Researchers measured Pb (commercially pure, 298 K) and found that its resistivity is 20.6 μΩ cm.

When YBa2Cu3O7 (film, c-axis oriented sputtered film, just above Tc, in the basal plane, 95 K) is measured, the resistivity is 110 μΩ cm.

Researchers measured Ru (600 K) and found that its resistivity is 16.2 μΩ cm.

Researchers measured Tb (295 K) and found that its resistivity is 111.1 μΩ cm.

When Al (printed as conductivity, 293 K) is measured, the resistivity is 2.71 μΩ cm.

Researchers measured Ta (Im-3m, bcc, 298 K) and found that its resistivity is 13.15 μΩ cm.

When Ta (polycrystal, 99.9% pure wire, vacuum annealed at 1000 C, 273 K) is measured, the resistivity is 12.3 μΩ cm.

Researchers measured Pu (monoclinic, 273 K) and found that its resistivity is 146.45 μΩ cm.

Researchers measured UNiAl (P-62m, ZrNiAl type, approximate, small anisotropy between c and plane, 300 K) and found that its resistivity is 150 μΩ cm.

Researchers measured Cu0.9768Al0.0232 (293 K) and found that its resistivity is 4.6 μΩ cm.

Researchers measured Ni80Fe20 (film, electroplated) and found that its resistivity is 20 μΩ cm.

When NbSi2 (film, approximate, thin film) is measured, the resistivity is 50 μΩ cm.